According to lab measurements, Bi2Sr2Ca2Cu3O10 (Bi-2223) has a unit cell of a = 5.42 Å, b = 5.41 Å, c = 37.01 Å.

In the laboratory, Mn3B(PO4)(OH)6 (seamanite) shows a unit cell of c = 6.71 Å.

In the laboratory, FeSi2 (tP3, defect CsCl type) shows a unit cell of a = 2.684 Å, c = 5.128 Å.

In the laboratory, CsBa2SnS4Cl (α, monoclinic) shows a unit cell of a = 9.946 Å.

In the laboratory, SmBaCo2O5 (powder, orthorhombic layered perovskite, oxygen content 5+delta, 298 K) shows a unit cell of a = 3.89 Å, b = 7.81 Å, c = 7.58 Å.

In the laboratory, MnS (Fm-3m, NaCl type) shows a unit cell of a = 5.224 Å.

In the laboratory, CuFeS2 (I-42d, chalcopyrite, 298 K) shows a unit cell of a = 5.25 Å.

According to lab measurements, AlPO4(H2O)2 (metavariscite, monoclinic, axis setting with a shortest) has a unit cell of b = 9.45 Å.

According to lab measurements, Gd2C3 (I-43d, Pu2C3 type, cubic) has a unit cell of a = 8.322 Å.

In the laboratory, TmOBr (P4/nmm, PbFCl type) shows a unit cell of a = 3.806 Å, c = 8.288 Å.

In the laboratory, ScRhSi2 (ordered YZn3 type) shows a unit cell of a = 6.292 Å, b = 4.025 Å, c = 9.517 Å.

In the laboratory, Mg (P63/mmc, hcp, 298 K) shows a unit cell of a = 3.2 Å, c = 5.2 Å.

In the laboratory, RuB1.1 (AlB2 or WC type, approximate composition) shows a unit cell of a = 2.852 Å, c = 2.855 Å.

In the laboratory, OsC (WC type, hexagonal, 298 K) shows a unit cell of a = 2.908 Å, c = 2.822 Å.

In the laboratory, PtSe2Br12 shows a unit cell of a = 8.1 Å, b = 11.15 Å, c = 6.06 Å.

According to lab measurements, NaSn18BiTe20 (cubic) has a unit cell of a = 6.337 Å.